Values from experiment

KSmSiS4 (monoclinic) | lab-measured | monoclinic angle β 107.9 °